Xe (Fm-3m, cubic closest-packed, for Xe-Xe) by measurement -> bond length 4.41 Å
SeO2 (bridging, within the chain, for Se-O) by measurement -> bond length 1.78 Å